Laboratory data

In the laboratory, La4Ba2Cu2O10 (422-phase, tetragonal, for Cu) shows an effective paramagnetic moment of 1.66 μB.
According to lab measurements, Rh1.6Ni0.4MnSn (Fm-3m, L2_1 Heusler, for Mn) has an effective paramagnetic moment of 4.91 μB.
According to lab measurements, YbPd2Si2 (from fit above 120 K, for Yb) has an effective paramagnetic moment of 4.5 μB.
According to lab measurements, FeTiO3 (R-3, ilmenite, for Fe) has an effective paramagnetic moment of 5.62 μB.
In the laboratory, CrCl3 (vacancy-ordered CdCl2 type, for Cr) shows an effective paramagnetic moment of 3.9 μB.
In the laboratory, NiI2 (for Ni, 83 to 603 K) shows an effective paramagnetic moment of 3.25 μB.
In the laboratory, CeCuSn (P63/mmc, CaIn2 type, for Ce, 40 to 300 K) shows an effective paramagnetic moment of 2.59 μB.
According to lab measurements, Tb0.4Gd0.6Al2 (average over both rare earths) has an effective paramagnetic moment of 8.69 μB.
In the laboratory, HoRhSn (Fe2P type, for Ho) shows an effective paramagnetic moment of 10.7 μB.
In the laboratory, Ce2S3 (α, for Ce, 298 K) shows an effective paramagnetic moment of 2.33 μB.
According to lab measurements, UPt2Si2 (P4/nmm, CaBe2Ge2 type, for U, in the basal plane) has an effective paramagnetic moment of 3.39 μB.
In the laboratory, Co(CN)2 (for Co) shows an effective paramagnetic moment of 3.11 μB.
In the laboratory, Co(NH3)6Cl3 (singlet ground state, no unpaired spins, for Co, 300 K) shows an effective paramagnetic moment of 0.46 μB.
According to lab measurements, Fe0.252Pt0.748 (total moment per Fe atom, includes Pt contribution, for Fe) has an effective paramagnetic moment of 5.3 μB.
According to lab measurements, Pr2O3 (apparent moment at room temperature, for Pr, 298 K) has an effective paramagnetic moment of 3.59 μB.
In the laboratory, MnF2 (for Mn) shows an effective paramagnetic moment of 5.71 μB.